Values from experiment

According to lab measurements, Cs2Mo6Se6 (P63/m, Tl2Mo6Se6 type, within Mo3 triangle, for Mo-Mo) has a bond length of 2.65 Å.